Values from experiment

As measured, U3Si2 (P4/mbm, tetragonal) is found to have a unit cell of a = 7.329 Å, c = 3.901 Å.
As measured, K2S (Fm-3m, anti-fluorite, 298 K) is found to have a unit cell of a = 7.406 Å.
As measured, Tb2O3 (monoclinic) is found to have a unit cell of a = 14.03 Å, b = 3.536 Å, c = 8.717 Å.
As measured, SiC (174R, hexagonal axes) is found to have a unit cell of a = 3.079 Å.
Pb2OF2 (tetragonal) was studied experimentally, and its unit cell equals a = 8.135 Å, c = 5.706 Å.
As measured, Ni2P (P-62m, Fe2P type, annealed at 850 C) is found to have a unit cell of a = 5.869 Å.
Al2Mg3 (I-43m, α-Mn type (χ phase)) was studied experimentally, and its unit cell equals a = 10.55 Å.
AlN (P63mc, ceramic, wurtzite, sintered at 5 GPa, 1700 C, 75 min; residual compressive stress about 1.4 GPa) was studied experimentally, and its unit cell equals a = 3.113 Å, c = 4.976 Å.
As measured, NaAlSiO4 (α-carnegieite (cubic), high-temperature cubic form) is found to have a unit cell of a = 7.37 Å.
As measured, Mn3.535Cr0.465N0.88375 (powder, perovskite type) is found to have a unit cell of a = 3.852 Å.
As measured, Mg2Dy8(SiO4)6O2 (P63/m, apatite) is found to have a unit cell of a = 9.31 Å, c = 6.69 Å.
As measured, Rb3VF6 (high-temperature form) is found to have a unit cell of a = 9.07 Å.